In the laboratory, Fe (whisker) shows a Young's modulus of 203 GPa.
In the laboratory, Fe (α) shows a Young's modulus of 200 GPa.
In the laboratory, Nb50Ni50 (amorphous) shows a Young's modulus of 141 GPa.
According to lab measurements, SiO2 (amorphous, film, thermally grown oxide, guide value, 298 K) has a Young's modulus of 73 GPa.
In the laboratory, Fe (annealed, 286 K) shows a Young's modulus of 203.92 GPa.
According to lab measurements, SiO2 (quartz, along X-axis (a)) has a Young's modulus of 79 GPa.
In the laboratory, Ni (polycrystal, wrought, commercial purity 99% Ni) shows a Young's modulus of 207 GPa.
According to lab measurements, CaHPO4(H2O)2 has a Young's modulus of 63.3 GPa.
In the laboratory, AlAs (along [001], 300 K) shows a Young's modulus of 82.2 GPa.
According to lab measurements, W (bcc) has a Young's modulus of 407.27 GPa.
According to lab measurements, NaBr has a Young's modulus of 29 GPa.
In the laboratory, Ni (typical value) shows a Young's modulus of 220 GPa.
In the laboratory, Ti3SiC2 (approximate value) shows a Young's modulus of 330 GPa.
In the laboratory, TiC shows a Young's modulus of 497 GPa.
In the laboratory, TiO2 (isotropic average from single-crystal elastic constants, 298 K) shows a Young's modulus of 283 GPa.
According to lab measurements, Al (polycrystal, commercial purity 1100-O, annealed, 294 K) has a Young's modulus of 68.9 GPa.
According to lab measurements, Ni (polycrystal, magnetically saturated at about 675 Oe, internal stresses from rolling and quenching) has a Young's modulus of 218 GPa.
According to lab measurements, NiCoFe (fcc) has a Young's modulus of 162.3 GPa.
According to lab measurements, Ti0.9064Cr0.0936 (Im-3m, polycrystal, β (bcc), VRH average of measured single-crystal constants, brine quenched, 298 K) has a Young's modulus of 84.5 GPa.
In the laboratory, WC (fiber or wire) shows a Young's modulus of 717 GPa.
According to lab measurements, TiC has a Young's modulus of 465 GPa.
According to lab measurements, B4C has a Young's modulus of 450 GPa.
In the laboratory, Lu (hcp) shows a Young's modulus of 68.4 GPa.
According to lab measurements, Gd has a Young's modulus of 56 GPa.
According to lab measurements, Si3N4 (β) has a Young's modulus of 380 GPa.
According to lab measurements, Fe (polycrystal, 293 K) has a Young's modulus of 211 GPa.
According to lab measurements, Ti has a Young's modulus of 114 GPa.
In the laboratory, Cd (polycrystal, drawn) shows a Young's modulus of 59.7 GPa.
According to lab measurements, Bi6Cu2Se3.8Cl0.2O6 (polycrystal) has a Young's modulus of 52.6 GPa.
According to lab measurements, Si3N4 (ceramic, hot-pressed, >95% Si3N4) has a Young's modulus of 310 GPa.
In the laboratory, B2O3 (amorphous, approximate value, 298 K) shows a Young's modulus of 16 GPa.
According to lab measurements, SiO2 (amorphous, fibre, 298 K) has a Young's modulus of 72.6 GPa.